formula & method & unit cell \\
\hline
BaFe12O19 (P63/mmc, film, magnetoplumbite, strained film near interface, about 2% dilated) & experiment & a = 6.01 Å, c = 23.66 Å \\
NH4V(SO4)2(H2O)12 (cubic alum, 285 K) & experiment & a = 12.355 Å \\
FeTiH1.40 (β2 (orthorhombic)) & experiment & a = 3.094 Å, b = 4.513 Å, c = 4.391 Å \\
Mg2Er (P63/mmc, MgZn2 type) & experiment & a = 6.003 Å \\
AlSbO4 (tetragonal) & experiment & a = 4.519 Å, c = 2.967 Å \\
Ge36Sb10I8 (Pm-3n, type-I clathrate) & experiment & a = 10.891 Å \\
BiMnO3 (triclinic perovskite type) & experiment & a = 3.93 Å, b = 3.98 Å, c = 3.93 Å \\
Mn3B4 (Ta3B4 type) & experiment & a = 3.032 Å, b = 12.86 Å, c = 2.96 Å \\
SiO2 (P41212, α-cristobalite) & experiment & c = 6.99 Å \\
LaS (Fm-3m, NaCl type) & experiment & a = 5.854 Å \\
Tc5Si3 (I4/mcm, W5Si3 type) & experiment & a = 9.403 Å, c = 4.849 Å \\
Fe3(PO4)2(H2O)4 (ludlamite, P21/a setting) & experiment & a = 10.541 Å, b = 4.638 Å, c = 9.285 Å \\
Ba2CdNiAl2F14 (BaMnGaF7 type) & experiment & a = 13.614 Å, b = 5.209 Å, c = 14.504 Å \\
LaNi2Si2 (I4/mmm, BaAl4 type) & experiment & a = 4.111 Å, c = 9.69 Å \\
SiO2 (tridymite (hexagonal)) & experiment & a = 5.03 Å, c = 8.22 Å \\
TiS (hP4) & experiment & a = 3.3 Å \\